Experimental results

- P (Cmce, film, black phosphorus, 46 nm thick flake, photoluminescence, 300 K): band gap (lab-measured) 0.33 eV
- C (diamond, indirect, 300 K): band gap (lab-measured) 5.47 eV